By experiment, one obtains for PbSe (fast diffusion flux, for Na) an activation energy of diffusion of 0.4 eV. Measurements on SiO2 (amorphous, film, PSG source in N2, P below 1e19 cm-3, for P) yield an activation energy of diffusion of 4 eV. Measurements on GaAs (fast component, for Ag, 773 to 1433 K) yield an activation energy of diffusion of 0.8 eV. By experiment, one obtains for TiC0.67 (above anomalous change at 2080 C, for C, 2353 to 2993 K) an activation energy of diffusion of 4.7657 eV. By experiment, one obtains for Ag (for Ag, 998 to 1223 K) an activation energy of diffusion of 1.9926 eV. Measurements on Pb (for Pb) yield an activation energy of diffusion of 1.1231 eV. Measurements on Ge (average of several measurements, for Ge, 1003 to 1203 K) yield an activation energy of diffusion of 3 eV. By experiment, one obtains for SiO2 (amorphous, isotope 22Ne, for Ne, 673 to 1473 K) an activation energy of diffusion of 0.49 eV. By experiment, one obtains for Si (for As, 1373 to 1623 K) an activation energy of diffusion of 4.2324 eV. By experiment, one obtains for Si (for Na) an activation energy of diffusion of 0.72 eV. Measurements on Fe (Im-3m, bcc, for Fe) yield an activation energy of diffusion of 2.4934 eV. Measurements on CdS (Cd saturated, for Cd, 973 to 1403 K) yield an activation energy of diffusion of 2 eV. Measurements on Zr2PdH2.2 (amorphous, high-temperature limit, non-Arrhenius below, for H, 425 to 558 K) yield an activation energy of diffusion of 0.51 eV. Measurements on Sn (I41/amd, β (body-centered tetragonal), for Sn, along c) yield an activation energy of diffusion of 1.111 eV. By experiment, one obtains for Si (for Ti, 1223 to 1473 K) an activation energy of diffusion of 1.79 eV. Measurements on Ag (for Au) yield an activation energy of diffusion of 1.98 eV. By experiment, one obtains for Ni0.62Cr0.38 (fcc, for Ni, 1163 to 1633 K) an activation energy of diffusion of 2.13 eV. Measurements on Si (Fd-3m, diamond, for Si) yield an activation energy of diffusion of 5.02 eV. Measurements on Fe (γ (fcc), for C) yield an activation energy of diffusion of 1.4717 eV. By experiment, one obtains for Si (negative-defect term, proportional to n/ni, for P) an activation energy of diffusion of 4 eV. By experiment, one obtains for Ag2O (for Ag, 293 to 433 K) an activation energy of diffusion of 0.3 eV. By experiment, one obtains for Pb (below 0.12 at% Ag, for Ag, 493 to 558 K) an activation energy of diffusion of 0.6548 eV. By experiment, one obtains for TiC0.97 (for Ti, 2073 to 2473 K) an activation energy of diffusion of 7.6 eV. Measurements on Fe2O3 (α, in air, for Fe, 1223 to 1323 K) yield an activation energy of diffusion of 4.35 eV.